Laboratory data

Co2SiO4 (Pnma, olivine, at unit SiO2 activity, for O) | experimental | diffusion prefactor D0 85 cm²/s
Si (neutral-vacancy component, for Al) | experimental | diffusion prefactor D0 1.4 cm²/s
NaBr (above 450 C, for Br) | experimental | diffusion prefactor D0 50 cm²/s
Na (bcc, high-temperature part of curved Arrhenius plot, for Na, 194 to 370 K) | experimental | diffusion prefactor D0 0.72 cm²/s